formula, source, monoclinic angle β [°]
"La2Ni2O5 (slight oxygen excess, refined as LaNiO2.56)", measured, 93.859